Q: What unit cell has been measured for Mg2Al4Si5O18 (cordierite)?
A: a = 17 Å, b = 9.78 Å, c = 9.33 Å.

Task: give the experimental result for MgTm4S7 (Y5S7 type).
Answer: unit cell a = 12.5 Å, b = 3.75 Å, c = 11.34 Å

Q: What unit cell has been measured for SiO2 (high tridymite (hexagonal), high-temperature form)?
A: a = 5.046 Å, c = 8.256 Å.

Q: What unit cell has been measured for (PbS)1.12VS2 (PbS (Q) subcell of misfit layer compound)?
A: a = 5.728 Å, b = 5.789 Å, c = 23.939 Å.

Q: What unit cell has been measured for Ca9.25Y0.833(PO4)7 (powder, whitlockite type, 298 K)?
A: a = 10.435 Å, c = 37.39 Å.

Task: give the experimental result for LiFe5O8 (P4132, powder, ordered spinel).
Answer: unit cell a = 8.331 Å

Task: give the experimental result for Ce (Fm-3m, fcc, dense low-temperature phase).
Answer: unit cell a = 4.85 Å

Task: give the experimental result for CaHg (cubic).
Answer: unit cell a = 3.75 Å

Q: What unit cell has been measured for MoB (δ, tetragonal)?
A: c = 16.97 Å.

Q: What unit cell has been measured for (NH4)7Mo3Cl13(H2O) (powder, tetragonal cell)?
A: a = 17.16 Å, c = 14 Å.

Q: What unit cell has been measured for Ca2Al2SiO7(H2O)8 (strätlingite)?
A: a = 5.737 Å, c = 37.59 Å.

Task: give the experimental result for PtZn (P4/mmm, L1_0).
Answer: unit cell a = 4.03 Å, c = 3.47 Å

Q: What unit cell has been measured for BaMn0.17Ti0.83O3 (Pm-3m, cubic perovskite (3C), quenched from 50 kbar and 1100 C)?
A: a = 4.01 Å.

Q: What unit cell has been measured for Hg3S2Cl2 (α (corderoite), body-centred cubic)?
A: a = 8.925 Å.

Q: What unit cell has been measured for DyFeO3 (distorted perovskite)?
A: a = 5.302 Å, b = 5.598 Å, c = 7.623 Å.

Q: What unit cell has been measured for VC (Fm-3m, B1)?
A: a = 4.172 Å.

Q: What unit cell has been measured for SrNb2O6?
A: a = 7.722 Å, b = 5.592 Å, c = 10.989 Å.

Task: give the experimental result for LiI (Fm-3m, NaCl structure, 298 K).
Answer: unit cell a = 6.023 Å

Task: give the experimental result for (NH4)2ReF6 (trigonal).
Answer: unit cell a = 6.06 Å, c = 4.77 Å

Task: give the experimental result for Mn7C3 (trigonal).
Answer: unit cell a = 13.87 Å, c = 4.53 Å

Task: give the experimental result for SmAu0.55Ga3.45 (I4/mmm, Al4Ba type).
Answer: unit cell a = 4.283 Å, c = 10.173 Å

Q: What unit cell has been measured for CdLa (Pm-3m, CsCl type, 298 K)?
A: a = 3.904 Å.

Q: What unit cell has been measured for Fe (Fm-3m, γ, fcc)?
A: a = 3.64 Å.

Q: What unit cell has been measured for CuTmTe2 (tetragonal)?
A: a = 4.266 Å, c = 6.88 Å.